Laboratory data

SiO2 (amorphous, vitreous silica, 298 K) | lab-measured | thermal conductivity 1.4 W/(m K)
SiC (ceramic, sintered, 298 K) | lab-measured | thermal conductivity 126 W/(m K)
SiC (ceramic, β, cubic, CVD material, 400 K) | lab-measured | thermal conductivity 121 W/(m K)
NiTi (martensite) | lab-measured | thermal conductivity 8.5 W/(m K)
Al (298 K) | lab-measured | thermal conductivity 237.5 W/(m K)
HfC (Fm-3m, ceramic, rock salt, 298 K) | lab-measured | thermal conductivity 20 W/(m K)
Pt (1400 K) | lab-measured | thermal conductivity 81 W/(m K)
Al2O3 (corundum, 300 K) | lab-measured | thermal conductivity 34 W/(m K)
Ag6.5Sb6.5Ge37Te50 (750 K) | lab-measured | thermal conductivity 1.6 W/(m K)
Ge (300 K) | lab-measured | thermal conductivity 64.4 W/(m K)
U (673 K) | lab-measured | thermal conductivity 35.7 W/(m K)
Li (polycrystal, 173.2 K) | lab-measured | thermal conductivity 94 W/(m K)
AlN (ceramic, packaging-grade ceramic) | lab-measured | thermal conductivity 170 W/(m K)
Cu (fcc, 99.995% pure, 473 K) | lab-measured | thermal conductivity 384 W/(m K)
In (solid at its melting point) | lab-measured | thermal conductivity 76 W/(m K)
LiH (Fm-3m, rocksalt, 615 K) | lab-measured | thermal conductivity 4.9 W/(m K)
CaCO3 (R-3c, calcite, in the basal plane, 473 K) | lab-measured | thermal conductivity 2.38 W/(m K)
MgAl2O4 (spinel, 373 K) | lab-measured | thermal conductivity 13 W/(m K)
Cu0.581Ni0.419 (273 K) | lab-measured | thermal conductivity 21.5 W/(m K)
HgSe (2.1e+17 carriers per cm³, n-type, carriers at 4.2 K, 80 K) | lab-measured | thermal conductivity 11 W/(m K)
SiO2 (quartz, along c, 323 K) | lab-measured | thermal conductivity 10.7 W/(m K)
H2 (solid, para-hydrogen, 13.803 K) | lab-measured | thermal conductivity 0.9 W/(m K)
SiC (ceramic, engineering ceramic, density 3.1 g/cm3) | lab-measured | thermal conductivity 110 W/(m K)
Ba(OH)2(H2O)8 (solid state) | lab-measured | thermal conductivity 1.255 W/(m K)
BAs (F-43m, zincblende, grown by chemical vapor transport) | lab-measured | thermal conductivity 1000 W/(m K)
Mg2Al4Si5O18 (ceramic, cordierite, commercial sintered ceramic, 298 K) | lab-measured | thermal conductivity 3.5 W/(m K)
ZrSiO4 (zircon, 0% porosity, 373 K) | lab-measured | thermal conductivity 6.07 W/(m K)
BiCuSeO | lab-measured | thermal conductivity 0.99 W/(m K)
Be (hcp) | lab-measured | thermal conductivity 188 W/(m K)
TiO2 | lab-measured | thermal conductivity 8.8 W/(m K)
Sn | lab-measured | thermal conductivity 63 W/(m K)
MgAl2O4 (spinel, 128.8 K) | lab-measured | thermal conductivity 67.8 W/(m K)